Reported measurements

## I (373.2 K)
Measured results
thermal conductivity: 0.4 W/(m K)

## Mn (77 K)
Measured results
thermal conductivity: 5.5 W/(m K)

## Zr (hexagonal, 293 K)
Measured results
thermal conductivity: 22 W/(m K)

## CaF2
Measured results
thermal conductivity: 9.92 W/(m K)

## Os (residual resistivity 16.7 nohm cm, along c, 20 K)
Measured results
thermal conductivity: 2200 W/(m K)

## CaO (773 K)
Measured results
thermal conductivity: 8 W/(m K)

## MgO (ceramic, 293 K)
Measured results
thermal conductivity: 35 W/(m K)

## Fe0.95Co0.05Si2 (polycrystal, n-type, nanograined, ball-milled and hot-pressed, 298 K)
Measured results
thermal conductivity: 4.5 W/(m K)

## GaSb (zincblende, 298 K)
Measured results
thermal conductivity: 35 W/(m K)

## V (773 K)
Measured results
thermal conductivity: 36.84 W/(m K)

## SnSe (lattice part, undoped, along c, 700 K)
Measured results
thermal conductivity: 1 W/(m K)

## SiC (4e+19 carriers per cm³, p-type, Al-doped, 77 K)
Measured results
thermal conductivity: 50 W/(m K)

## Ti1.025S2 (polycrystal, lattice part, textured polycrystal, in the basal plane, 700 K)
Measured results
thermal conductivity: 1.08 W/(m K)

## NaCl (273 K)
Measured results
thermal conductivity: 7.11 W/(m K)

## Mg (P63/mmc, hcp, 293 K)
Measured results
thermal conductivity: 153 W/(m K)

## SiC (ceramic, recrystallized, 1144 K)
Measured results
thermal conductivity: 17 W/(m K)